Laboratory data

Experiment gives Ni (typical value) a Young's modulus of 220 GPa.

Experiment gives WC (hexagonal, approximate) a Young's modulus of 700 GPa.

Experiments find that MgAl2O4 (Fd-3m, ceramic, spinel, sintered, 773 K) has a Young's modulus of 214 GPa.

Experiments find that Sn has a Young's modulus of 53 GPa.